Laboratory data

[experimental] MnSiO3 (298 K): formation enthalpy = -1320.9 kJ/mol
[experimental] CaSiO3: formation enthalpy = -1634 kJ/mol
[experimental] Ca2Al2O5(H2O)8 (298 K): formation enthalpy = -5401.5 kJ/mol
[experimental] MnO (Fm-3m, rocksalt, 298 K): formation enthalpy = -385.3 kJ/mol
[experimental] Ba(OH)2 (298 K): formation enthalpy = -944.7 kJ/mol
[experimental] TiN (cubic, 298 K): formation enthalpy = -338.1 kJ/mol
[experimental] LiAlSiO4 (β-eucryptite, 298 K): formation enthalpy = -2115 kJ/mol
[experimental] Ho2O3 (298 K): formation enthalpy = -1882 kJ/mol
[experimental] MgSO4(H2O)7 (298 K): formation enthalpy = -3389 kJ/mol
[experimental] K2ReCl6 (cubic, 298 K): formation enthalpy = -1312 kJ/mol
[experimental] Nd(OH)3 (hexagonal, 298 K): formation enthalpy = -1413 kJ/mol
[experimental] Ni3Sb (δ): formation enthalpy = -75.3 kJ/mol